{"formula": "CdTe (single-oscillator fit, 300 K)", "source": "experimental", "static permittivity": 9.4}